Experimental results

As measured, Si (intrinsic, 300 K) is found to have a hole mobility of 0.048 m²/(V s). Si (low-field, n-type detector bulk, P-doped, drift, 4.2 K) was studied experimentally, and its hole mobility equals 2.4 m²/(V s). Mg2Pb (Fm-3m, antifluorite, approximate value, 4 K) was studied experimentally, and its hole mobility equals 0.4 m²/(V s). As measured, GaSb (zinc blende, 298 K) is found to have a hole mobility of 0.085 m²/(V s). As measured, InSb (intrinsic, approximate, 300 K) is found to have a hole mobility of 0.08 m²/(V s). As measured, CdTe (intrinsic, 300 K) is found to have a hole mobility of 0.007 m²/(V s). As measured, Bi (R-3m, rhombohedral, approximate value, 300 K) is found to have a hole mobility of 0.8 m²/(V s). As measured, PbS (pure, 300 K) is found to have a hole mobility of 0.07 m²/(V s).